{"formula": "SnMo6Se8 (PbMo6S8 type)", "source": "experimental", "superconducting temperature [K]": 6.8}
{"formula": "Br2Mo6S6 (PbMo6S8 type)", "source": "experimental", "superconducting temperature [K]": 13.8}
{"formula": "Hg (solid, isotope 199Hg)", "source": "experimental", "superconducting temperature [K]": 4.161}
{"formula": "ErRh4B4 (CeCo4B4 type)", "source": "experimental", "superconducting temperature [K]": 8.7}
{"formula": "Pb (99.99% pure wire, residual resistivity ratio 1050)", "source": "experimental", "superconducting temperature [K]": 7.1}
{"formula": "AgIn2 (I4/mcm, Al2Cu type)", "source": "experimental", "superconducting temperature [K]": 2.46}
{"formula": "Ga (β)", "source": "experimental", "superconducting temperature [K]": 5.9}
{"formula": "Hg (β (tetragonal))", "source": "experimental", "superconducting temperature [K]": 3.9}